Measured properties

composition & method & solid solubility [per cm³] \\
\hline
Si (at the melting point, for B, 1687 K) & experiment & 6e+20 \\
CdTe (total Au, melt doped, Cd pressure 7e-4 atm, for Au, 1073 K) & experiment & 2.2e+19 \\
Ge (for Au) & experiment & 3e+16 \\
Si (for B, 1473 K) & experiment & 4e+20 \\
Ge (temperature not stated; reports disagree widely, for Cd) & experiment & 2e+18 \\
Si (maximum, for Bi, 1573 K) & experiment & 2e+18 \\
Ge (for Cu, 1073 K) & experiment & 2e+16 \\
SiC (P63mc, 6H, at above 2500 C, for Al) & experiment & 2e+21 \\